| compound | hyperfine field [T], measured |
|---|---|
| FeOOH (δ (feroxyhyte), second of two resolved sextets, for Fe, 80 K) | 50.5 |
| Y3Fe5O12 (Ia-3d, powder, garnet, octahedral (a) site, for Fe, 298 K) | 49.6 |
| BaFe12O19 (powder, 4f1 site, for Fe, 298 K) | 48.7 |
| NiFe2O4 (Fd-3m, inverse spinel, A site (tetrahedral), bulk, for Fe, 4.2 K) | 50.6 |
| FeOOH (C2/m, akaganeite (β), average of broadened sextets, for Fe, 77 K) | 46.6 |
| Fe3Ga (Fm-3m, DO3, A site, for Fe, 298 K) | 20.5 |
| Fe0.35V2O5 (C2/m, powder, θ, component 2, relaxation model fit, for Fe, 4.2 K) | 38.5 |
| Fe2O3 (R-3c, hematite, natural sample, for Fe, 298 K) | 51.9 |
| FeNi (P4/mmm, L1_0, ordered phase in Santa Catharina meteorite of 35% Ni, for Fe) | 28.8 |
| NpSn3 (for Np, 4.2 K) | 55 |
| FePSe3 (rhombohedral, for Fe, 77 K) | 9.6 |
| Fe (dilute impurity in iron host, for W) | 69 |